Values from experiment

By experiment, one obtains for SiC (α, hexagonal) an elastic constant C33 of 565 GPa.
By experiment, one obtains for LiNbO3 (trigonal, 298 K) an elastic constant C33 of 242 GPa.
By experiment, one obtains for Se (hexagonal, 300 K) an elastic constant C33 of 74.1 GPa.
Measurements on Al2O3 (corundum, 298 K) yield an elastic constant C33 of 501 GPa.
Measurements on LiTaO3 (293 K) yield an elastic constant C33 of 282.7 GPa.
Measurements on Co (hexagonal, adiabatic, 298 K) yield an elastic constant C33 of 358 GPa.
By experiment, one obtains for KH2AsO4 (KDP type) an elastic constant C33 of 48.24 GPa.
By experiment, one obtains for AlN (P63mc, wurtzite) an elastic constant C33 of 388.5 GPa.
Measurements on Te (trigonal) yield an elastic constant C33 of 72.2 GPa.
By experiment, one obtains for LiTaO3 (constant field) an elastic constant C33 of 275.22 GPa.
Measurements on Mg (hexagonal) yield an elastic constant C33 of 66.45 GPa.
By experiment, one obtains for AlN (P63mc, wurtzite) an elastic constant C33 of 387.6 GPa.
Measurements on H2O (hexagonal ice, 257 K) yield an elastic constant C33 of 14.9 GPa.
Measurements on Dy (hexagonal, 298 K) yield an elastic constant C33 of 78.6 GPa.
Measurements on Ti (P63/mmc, hcp, 298 K) yield an elastic constant C33 of 180.7 GPa.
Measurements on Dy (hexagonal, 298 K) yield an elastic constant C33 of 78.71 GPa.
By experiment, one obtains for GaN an elastic constant C33 of 398 GPa.
By experiment, one obtains for UPt3 (P63/mmc, hexagonal, 300 K) an elastic constant C33 of 293 GPa.
By experiment, one obtains for LiTaO3 (trigonal, constant electric field) an elastic constant C33 of 275 GPa.
By experiment, one obtains for In (tetragonal, adiabatic, 298 K) an elastic constant C33 of 45.2 GPa.
Measurements on Si3N4 (β) yield an elastic constant C33 of 600 GPa.
Measurements on Fe2SiO4 (700 K) yield an elastic constant C33 of 220.5 GPa.
Measurements on Al2O3 (α (sapphire)) yield an elastic constant C33 of 499 GPa.
Measurements on Si3N4 (ceramic, β, single-crystal constants from X-ray elastic constants via Kröner model, gas-pressure sintered) yield an elastic constant C33 of 466 GPa.
Measurements on LiTaO3 (constant electric field, 298 K) yield an elastic constant C33 of 278.1 GPa.
By experiment, one obtains for Mg2SiO4 (forsterite, adiabatic) an elastic constant C33 of 236 GPa.
Measurements on BaTiO3 (perovskite, ferroelectric, constant electric field, 298 K) yield an elastic constant C33 of 160 GPa.
Measurements on LaF3 (298 K) yield an elastic constant C33 of 222 GPa.
By experiment, one obtains for LiTaO3 an elastic constant C33 of 275.9 GPa.
Measurements on FeSO4(H2O)7 (monoclinic, 298 K) yield an elastic constant C33 of 36 GPa.
Measurements on Y (P63/mmc, hcp, 350 K) yield an elastic constant C33 of 76.6 GPa.
By experiment, one obtains for CaWO4 an elastic constant C33 of 130.18 GPa.